Laboratory data

When Co (polycrystal, sintered and forged, 99.9% Co, 1173 K) is measured, the Young's modulus is 144.16 GPa.
Researchers measured Pb(NbO3)2 (ceramic, 298 K) and found that its Young's modulus is 35 GPa.
When Rh (Fm-3m, fcc) is measured, the Young's modulus is 379.06 GPa.
Researchers measured ZnO (P63mc, wurtzite, Voigt average from measured single-crystal stiffnesses) and found that its Young's modulus is 124 GPa.
Researchers measured Al (bulk sample, tensile modulus) and found that its Young's modulus is 69 GPa.
Researchers measured SiC (ceramic, dense single-phase, 298 K) and found that its Young's modulus is 492 GPa.
When B4C (ceramic, rhombohedral, 293 K) is measured, the Young's modulus is 460 GPa.
Researchers measured SiO2 (quartz, whisker, 2-10 micron) and found that its Young's modulus is 75.8 GPa.
When Sn (polycrystal, recrystallised, fine-grained) is measured, the Young's modulus is 44.3 GPa.
When Al2O3 (polycrystal, hexagonal, high-purity, porosity below 5%, 298 K) is measured, the Young's modulus is 366 GPa.
Researchers measured SiC (ceramic, pressureless sintered, purity above 98%) and found that its Young's modulus is 400 GPa.
Researchers measured Zr0.97Y0.06O2.03 (ceramic, tetragonal, dynamic modulus, Y-TZP with 3 mol% Y2O3, first material, 298 K) and found that its Young's modulus is 208 GPa.
Researchers measured Pr and found that its Young's modulus is 37.3 GPa.
Researchers measured Ti (commercially pure, as cast, 298 K) and found that its Young's modulus is 116 GPa.
Researchers measured Al and found that its Young's modulus is 69.8 GPa.
When B4C (rhombohedral) is measured, the Young's modulus is 400 GPa.
When Al2O3 (α, fibre, 298 K) is measured, the Young's modulus is 382 GPa.
When Si3N4 (ceramic, hot-pressed, 1473 K) is measured, the Young's modulus is 230 GPa.
Researchers measured SiC (ceramic, hot-pressed, typical commercial, 3.23 g/cm3, 1673 K) and found that its Young's modulus is 380 GPa.
Researchers measured Dy and found that its Young's modulus is 63.08 GPa.
Researchers measured Ni (polycrystal, 298 K) and found that its Young's modulus is 214.77 GPa.
Researchers measured Si (Fd-3m, diamond, along [111]) and found that its Young's modulus is 199 GPa.
When Zr is measured, the Young's modulus is 88 GPa.
Researchers measured Ni (fcc) and found that its Young's modulus is 209 GPa.
Researchers measured SiC (298 K) and found that its Young's modulus is 345 GPa.
When Mo (reinforcement filament or whisker) is measured, the Young's modulus is 359 GPa.
Researchers measured Ni (polycrystal, commercial purity, 99.6% Ni) and found that its Young's modulus is 214 GPa.
Researchers measured Ti55C45 (polycrystal, hot-pressed, 822 nm grain size) and found that its Young's modulus is 452 GPa.
Researchers measured Pd (polycrystal, drawn) and found that its Young's modulus is 117.7 GPa.
When Si3N4 (ceramic, sintered, density 3.13 g/cm3) is measured, the Young's modulus is 245 GPa.
When Ta (300 K) is measured, the Young's modulus is 172.5 GPa.
Researchers measured Si (in (100) plane, along [110]) and found that its Young's modulus is 169 GPa.